Values from experiment

formula & method & mean surface energy [J/m²] \\
\hline
Ag (extrapolated to the melting point, 1234 K) & experiment & 1.1 \\
In (in vacuum or argon, 415 K) & experiment & 0.63 \\
Zn (at melting point, in argon) & experiment & 0.87 \\
ZrO2 (P42/nmc, powder, tetragonal, surface enthalpy, nanocrystalline, area from XRD crystallite size) & experiment & 0.9 \\
Ag & experiment & 1.2 \\
ZrO2 (2123 K) & experiment & 0.59 \\
Mo (solid-vapor, at the melting point) & experiment & 2 \\
Fe (bcc, value for 0 K, 0 K) & experiment & 2.4 \\